When TmAl (for Tm) is measured, the effective paramagnetic moment is 7.7 μB.

When Co2PO4F (Curie-Weiss fit above about 100 K, for Co) is measured, the effective paramagnetic moment is 5.1 μB.

Researchers measured GdBa2Cu3O6.2 (ceramic, for Gd) and found that its effective paramagnetic moment is 7.5 μB.

Researchers measured DyS (for Dy) and found that its effective paramagnetic moment is 10 μB.

Researchers measured NdPt4Ge12 (filled skutterudite, 4f part, Curie-Weiss fit above 100 K, for Nd) and found that its effective paramagnetic moment is 3.7 μB.

Researchers measured Cs2ReCl6 (for Re, 90 K) and found that its effective paramagnetic moment is 2.9 μB.

When UPt3 (hexagonal, Curie-Weiss fit 50-250 K, both field directions, for U) is measured, the effective paramagnetic moment is 2.6 μB.

When Fe1.67Ge (P63/mmc, β, B8_2 (Ni2In type), for Fe) is measured, the effective paramagnetic moment is 3.1 μB.

Researchers measured PrCo4B (free-ion rare-earth contribution subtracted, for Co) and found that its effective paramagnetic moment is 2.2 μB.

When Tb (for Tb) is measured, the effective paramagnetic moment is 9.6 μB.

When ErAl1.7Ni0.3 (for Er) is measured, the effective paramagnetic moment is 9.6 μB.

When Bi2CuO4 (amorphous, melt-quenched powder, static field 10 kOe, for Cu) is measured, the effective paramagnetic moment is 1.5 μB.

When NiCl2 (fit below 510 K, for Ni) is measured, the effective paramagnetic moment is 3.3 μB.

When MnSe2 (Pa-3, cubic, for Mn) is measured, the effective paramagnetic moment is 5.9 μB.

When TbRhSi3 (for Tb) is measured, the effective paramagnetic moment is 9.9 μB.

Researchers measured CoCl2 (CdCl2 type, for Co, 293 K) and found that its effective paramagnetic moment is 5.5 μB.

When Ag3F8 (per formula unit, which holds one Ag(II), for Ag) is measured, the effective paramagnetic moment is 1.9 μB.

When CuBr2 (for Cu, 300 K) is measured, the effective paramagnetic moment is 1.3 μB.

Researchers measured ErP (for Er) and found that its effective paramagnetic moment is 9.3 μB.

When Eu2(SO4)3 (temperature-dependent effective moment at T, not Curie-Weiss fit, for Eu, 625 K) is measured, the effective paramagnetic moment is 4.1 μB.

Researchers measured NiCl2(H2O)6 (for Ni) and found that its effective paramagnetic moment is 3.1 μB.

When NdS (for Nd, 298 K) is measured, the effective paramagnetic moment is 3.2 μB.

Researchers measured Cs2CoCl4 (for Co, 300 K) and found that its effective paramagnetic moment is 4.7 μB.

When K3Cr(CN)6 (for Cr, 300 K) is measured, the effective paramagnetic moment is 3.9 μB.

When Bi1.6Fe0.42Ti2O7 (Fd-3m, pyrochlore, oxygen-deficient, O7-δ; moment at the stated temperature, for Fe, 180 K) is measured, the effective paramagnetic moment is 5 μB.

When La2Ni0.8Li0.2O4 (fit includes constant chi0 term, for Ni) is measured, the effective paramagnetic moment is 1.2 μB.

Researchers measured DyRh2Si2 (for Dy) and found that its effective paramagnetic moment is 11 μB.

When TbIr2Si2 (P, for Tb) is measured, the effective paramagnetic moment is 9.8 μB.

Researchers measured Mn(NH3)6Cl2 (for Mn, 300 K) and found that its effective paramagnetic moment is 5.9 μB.

Researchers measured Bi1.6Fe0.095Ti2O7 (pyrochlore, oxygen-deficient, O7-delta; from susceptibility at T, for Fe, 400 K) and found that its effective paramagnetic moment is 5.8 μB.

When UIr2Ge2 (P4/nmm, HT modification, CaBe2Ge2 type, for U) is measured, the effective paramagnetic moment is 3.3 μB.

Researchers measured CoS2 (fit above 155 K, for Co) and found that its effective paramagnetic moment is 2 μB.